Bi12GeO20 (cubic, 298 K) | lab-measured | elastic constant C44 25 GPa
NaCl (Fm-3m, halite, 800 K) | lab-measured | elastic constant C44 11 GPa
MgO (Fm-3m, periclase, adiabatic, 298 K) | lab-measured | elastic constant C44 155 GPa
Nb | lab-measured | elastic constant C44 28 GPa
CsCl (cubic, 298 K) | lab-measured | elastic constant C44 8.1 GPa
NaCl (293 K) | lab-measured | elastic constant C44 13 GPa
UO2 (298 K) | lab-measured | elastic constant C44 60 GPa
Mg (P63/mmc, hcp) | lab-measured | elastic constant C44 18 GPa
AgMg (beta', 200 K) | lab-measured | elastic constant C44 49 GPa
FeS2 (Pa-3, pyrite, 298 K) | lab-measured | elastic constant C44 105 GPa
InAs (300 K) | lab-measured | elastic constant C44 40 GPa
GaSe | lab-measured | elastic constant C44 9 GPa